Table 4. Gap of some solids
Material	Eg (eV)
Ba₃GeTeS₄	2.5
CuV₂S₄	0